Experimental results

According to lab measurements, Si (conductivity effective mass) has an electron mass of 0.26 m_e.
According to lab measurements, SiC (P63mc, 4H, axially averaged analysis, in the basal plane) has an electron mass of 0.42 m_e.